Values from experiment

Experiment gives ZnTe (zincblende) a temperature slope of the gap of -0.55 meV/K.

Experiment gives InSb (F-43m, sphalerite) a temperature slope of the gap of -0.36 meV/K.

Experiment gives CuGaS2 (I-42d, A transition, above 110 K, modulated phase-shift-difference) a temperature slope of the gap of -0.1 meV/K.

Experiment gives Ge (above 200 K, constant slope, optical absorption edge) a temperature slope of the gap of -0.37 meV/K.

Experiment gives SnO2 (P42/mnm, rutile, 300 to 600 K) a temperature slope of the gap of -1.2 meV/K.

Experiments find that SiC (4H, linear fit about 300 K) has a temperature slope of the gap of -0.33 meV/K.

Experiment gives GaN (P63mc, wurtzite, optical measurements, 90 to 373 K) a temperature slope of the gap of -0.39 meV/K.

Experiments find that Si (linear empirical fit to measured gap) has a temperature slope of the gap of -0.28 meV/K.